Measured properties

By experiment, one obtains for HgTe (interdiffusion, metal saturated, extrapolated to pure compound, for Se, 823 K) a diffusion coefficient of 3e-12 cm²/s. Measurements on La0.6Sr0.4Co0.2Fe0.8O3 (perovskite, self-diffusion, oxygen-deficient O3-delta, for O, 873 K) yield a diffusion coefficient of 1.7e-10 cm²/s. By experiment, one obtains for SiC (for Be, 2573 K) a diffusion coefficient of 1e-07 cm²/s. Measurements on SiO2 (for O, 1273 K) yield a diffusion coefficient of 1.3e-18 cm²/s. By experiment, one obtains for Fe2O3 (frozen-in disorder, for Rn, 293 K) a diffusion coefficient of 7.5e-16 cm²/s. Measurements on Co1.16Fe1.84O4 (spinel, self-diffusion, for Fe, 1453 K) yield a diffusion coefficient of 2.7e-11 cm²/s. By experiment, one obtains for Cu (for Cu, 1133 K) a diffusion coefficient of 1.65e-10 cm²/s. Measurements on Ta (polycrystal, read from a graph, for Co, 2330 K) yield a diffusion coefficient of 8e-09 cm²/s. By experiment, one obtains for Cr0.092Ni0.79Co0.118 (fcc, main ternary interdiffusion coefficient, Co solvent-fixed frame, for Ni, 1573 K) a diffusion coefficient of 7.4e-10 cm²/s. By experiment, one obtains for MoO3 (film, CVD at 200 C, precursor/O2 ratio 1/20, annealed at 400 C, for Li) a diffusion coefficient of 2.2e-13 cm²/s. Measurements on Cu0.983In0.017 (polycrystal, for In, 1089 K) yield a diffusion coefficient of 1.3e-09 cm²/s. Measurements on Si (for Bi, 1373 K) yield a diffusion coefficient of 2e-14 cm²/s. Measurements on Si (for Co, 1429 K) yield a diffusion coefficient of 8e-06 cm²/s. By experiment, one obtains for Fe (Im-3m, ferrite (α, bcc), derived from literature diffusion measurements, for C, 923 K) a diffusion coefficient of 4.5e-07 cm²/s. Measurements on Ge (interstitial diffusivity, for Ag, 983 K) yield a diffusion coefficient of 2e-06 cm²/s. Measurements on Ag (for Cd, 1123 K) yield a diffusion coefficient of 3.4e-09 cm²/s. By experiment, one obtains for Ba2YCu3O6.9375 (chemical diffusion, oxidation step, averaged composition, for O, 698 K) a diffusion coefficient of 2.38e-06 cm²/s. By experiment, one obtains for ZnS (approximate value, for Se, 1343 K) a diffusion coefficient of 5e-13 cm²/s. By experiment, one obtains for Nb0.90W0.10 (polycrystal, for Nb, 2680 K) a diffusion coefficient of 7.6e-09 cm²/s. Measurements on Pb (initial concentration 2 at% Sn, for Sn, 518 K) yield a diffusion coefficient of 3.1e-11 cm²/s. By experiment, one obtains for Cu (polycrystal, for Cu, 1220 K) a diffusion coefficient of 6.7e-10 cm²/s. By experiment, one obtains for Au0.05Cu0.95 (polycrystal, for Au, 1133 K) a diffusion coefficient of 2.08e-10 cm²/s. Measurements on Cu2O (polycrystal, tracer, oxygen pressure 1 atm, for Cu, 1273 K) yield a diffusion coefficient of 3.2e-08 cm²/s. By experiment, one obtains for Fe (apparent diffusion coefficient, for H, 298 K) a diffusion coefficient of 7e-05 cm²/s. By experiment, one obtains for GaSb (isoconcentration, Zn level 4.5e20 cm-3, for Zn, 833 K) a diffusion coefficient of 1.8e-11 cm²/s. Measurements on Cu2S (monoclinic chalcocite, chemical diffusion coefficient, stoichiometric Cu2.000S, for Cu, 293 K) yield a diffusion coefficient of 1.1e-06 cm²/s. Measurements on Co0.85Ga0.1O (polycrystal, tracer diffusion, 90-95% dense, for Ga, 1783 K) yield a diffusion coefficient of 1.72e-07 cm²/s. By experiment, one obtains for Si (for P, 1248 K) a diffusion coefficient of 1.7e-14 cm²/s. By experiment, one obtains for Li12Si7 (chemical diffusion coefficient (not self-diffusion), maximum within phase's composition range, for Li, 688 K) a diffusion coefficient of 8.1e-05 cm²/s. By experiment, one obtains for Na0.9982K0.0018 (polycrystal, for Na, 323 K) a diffusion coefficient of 2.26e-08 cm²/s. By experiment, one obtains for Au0.0125Cu0.9875 (polycrystal, for Au, 1133 K) a diffusion coefficient of 1.7e-10 cm²/s. By experiment, one obtains for Ag (chemical diffusion, 22.55 at.% Zn alloy, for Zn, 1023 K) a diffusion coefficient of 1.3e-08 cm²/s.